Reported measurements

When NdNi1.20Al0.80 (P-62m, Fe2P type) is measured, the Curie-Weiss temperature is 5 K.
Researchers measured CuCr2Se3.8Br0.2 and found that its Curie-Weiss temperature is 438 K.
When U3As4 (I-43d, Th3P4 type) is measured, the Curie-Weiss temperature is 200 K.
When GdB6 is measured, the Curie-Weiss temperature is -55 K.